composition, source, optical gap [eV]
"V3.53MoO11.825 (film, mixed oxide film, 10 nm grains, optical absorption extrapolation)", experimental, 2.32
"C0.91H0.09 (amorphous, film, a-C:H, r.f. plasma from benzene, 600 V bias, sp3/sp2 0.5)", experimental, 1.45
"EuSe (optical absorption threshold, 298 K)", experimental, 1.78
"CuGaSe2 (film, on ITO glass, optical transmission)", experimental, 1.63
"GaAs (amorphous, approximate)", experimental, 1.1
"InN (film, approximate absorption edge, n-type films)", experimental, 0.65
"Cu2O (film, undoped, SILAR-grown)", experimental, 1.8
NiS1.99 (298 K), experimental, 0.37
"TiO2 (I41/amd, film, anatase, direct-gap extrapolation, electrodeposited polycrystalline film, Tauc plot)", experimental, 3.2
"EuO (Fm-3m, rock-salt, 300 K)", experimental, 1.11
CdS (bulk), experimental, 2.5
"ZnO (film, nanorod array film, rods 150-200 nm wide)", experimental, 3.24
"SrSnO3 (film, perovskite)", experimental, 4.2
"ZnO (film, 30 nm thick SILAR film, optical transmission spectra)", experimental, 3.42
Zn0.7Mn0.3O (film), experimental, 4.2
"Ca0.333Na0.667V2O4 (polycrystal, insulating state below metal-insulator transition, optical conductivity, 8 K)", experimental, 0.08
"Sb2S3 (film, after laser-induced crystallization, optical absorption)", experimental, 1.85
"CuTeCl (spectral reflectance, 298 K)", experimental, 1.4
"ZnO (P63mc, film, wurtzite, electrodeposited, polycrystalline, 3 drops ZnO suspension, annealed 300 C in air, transmittance and reflectance spectra)", experimental, 3.27
"Ge2Sb2Te5 (film, hexagonal, RF magnetron sputtered)", experimental, 0.5
"C (amorphous, film, unhydrogenated, ion beam sputtered, Tauc plot absorption)", experimental, 0.6
"Si0.72H0.28 (amorphous, film, a-Si:H, 28 at.% H, deposited at 120 C, Tauc plot)", experimental, 1.9
"Fe2O3 (film, sputtered film, approximate)", experimental, 1.9
"C (amorphous, film, hydrogen-free, ion-beam deposited at 200 eV, ellipsometry, 298 K)", experimental, 2.3